Laboratory data

- N2H4(HN3) (solid): melting point (lab-measured) 75.4 °C
- LiNO3 (approximate): melting point (lab-measured) 255 °C
- NaBO2(H2O2)(H2O)3: melting point (lab-measured) 63 °C
- Ni12P5 (HT, congruent): melting point (lab-measured) 1170 °C
- Ca(NO3)2(H2O)4 (β, congruent, metastable): melting point (lab-measured) 39.6 °C
- CsCl: melting point (lab-measured) 636 °C
- Gd2O3 (cubic): melting point (lab-measured) 2330 °C
- BeO (β): melting point (lab-measured) 2447 °C